CePt2Sn2 has no forbidden gap: it is a metal. E_g(Ce3Cl(SiS4)2) = 2.77 eV.